Measured properties

Measurements on Ni10P3Sn (T1, Ni10P3Sn type, annealed at 850 C, multiphase sample) yield a unit cell of c = 9.621 Å.

By experiment, one obtains for Cr5Si3 (P63/mcm, Mn5Si3 type, Nowotny phase) a unit cell of a = 6.98 Å, c = 4.725 Å.

Measurements on Sr(Cd0.5U0.5)O3 (perovskite type, orthorhombic) yield a unit cell of a = 6.03 Å, b = 8.42 Å, c = 5.91 Å.

By experiment, one obtains for NaAlSi3O8 (high albite, natural albite heated at 1065 C) a unit cell of a = 8.149 Å, b = 12.88 Å, c = 7.106 Å.

Measurements on Hg (R-3m, rhombohedral) yield a unit cell of a = 3.457 Å, c = 6.664 Å.

Measurements on Y2Te3 (powder, pseudo-cubic subcell) yield a unit cell of a = 6.114 Å.

By experiment, one obtains for Ca0.645Sr0.355C2O4(H2O) (powder, whewellite) a unit cell of a = 6.396 Å, b = 14.86 Å, c = 10.367 Å.

By experiment, one obtains for WC (hexagonal) a unit cell of a = 2.916 Å, c = 2.844 Å.

Measurements on YBa2Cu3O7 (orthorhombic, 10 K) yield a unit cell of a = 3.817 Å, b = 3.883 Å, c = 11.637 Å.

Measurements on MnAs (NiAs type) yield a unit cell of a = 3.724 Å, c = 5.706 Å.

Measurements on FePd3 (Pm-3m, L1_2) yield a unit cell of a = 3.848 Å.

By experiment, one obtains for PbGeS3 (monoclinic) a unit cell of c = 6.825 Å.

By experiment, one obtains for Rb2O (cF12) a unit cell of a = 6.75 Å.

By experiment, one obtains for TlV3O8 a unit cell of a = 7.78 Å, b = 8.423 Å, c = 4.993 Å.

Measurements on Mn0.60Ga0.40 (tetragonal δ) yield a unit cell of a = 2.75 Å, c = 3.642 Å.

Measurements on K2Mg(H2O)6(SO4)2 (picromerite) yield a unit cell of a = 9.072 Å, b = 12.212 Å, c = 6.113 Å.

By experiment, one obtains for FeO(OH) (lepidocrocite) a unit cell of a = 3.08 Å, b = 12.5 Å, c = 3.87 Å.

By experiment, one obtains for Pu (β, body-centred monoclinic, phase stable above 122 C) a unit cell of a = 9.284 Å, b = 10.463 Å, c = 7.859 Å.

Measurements on Tc8Br13(H2O)2 yield a unit cell of a = 7.573 Å, b = 13.428 Å, c = 12.661 Å.

Measurements on ZnCl2 (I-42d, α) yield a unit cell of a = 5.398 Å, c = 10.33 Å.

By experiment, one obtains for (PbSe)1.14(NbSe2)2 (powder, monoclinic misfit layer, NbSe2 sublattice) a unit cell of a = 5.99 Å, b = 3.449 Å, c = 18.746 Å.

By experiment, one obtains for Pb4Mo4VSbS15 (merelaniite, triclinic pseudo-tetragonal (Q) PbS-type layer subcell) a unit cell of a = 5.929 Å, b = 5.961 Å, c = 12.03 Å.

By experiment, one obtains for Ag2SO4 (H1_7 (Na2SO4 type)) a unit cell of a = 5.82 Å, b = 12.65 Å, c = 10.25 Å.

Measurements on C2.25FH0.09 (first-stage, hexagonal, after heating at 140 C in vacuum) yield a unit cell of a = 2.464 Å.

Measurements on Cd (P63/mmc, distorted hexagonal close-packed) yield a unit cell of a = 2.979 Å, c = 5.618 Å.

Measurements on Ta3Mn1.5Al1.5C (Fd-3m, eta (filled Ti2Ni type)) yield a unit cell of a = 11.6 Å.

By experiment, one obtains for TiMo0.50 (Im-3m, β-Ti, 298 K) a unit cell of a = 3.212 Å.

Measurements on Nd0.6Sr0.4CoO3 (powder, orthorhombic perovskite, 298 K) yield a unit cell of a = 5.363 Å, b = 7.55 Å, c = 5.327 Å.

Measurements on LuFeO3 yield a unit cell of a = 5.213 Å, b = 5.547 Å, c = 7.565 Å.

By experiment, one obtains for W (Pm-3n, β (A15)) a unit cell of a = 5.036 Å.

Measurements on N2 (P63/mmc, β, 46 K) yield a unit cell of c = 6.604 Å.

By experiment, one obtains for Li4SiO4 (Γ (triclinic)) a unit cell of a = 7.519 Å, b = 5.648 Å, c = 5.031 Å.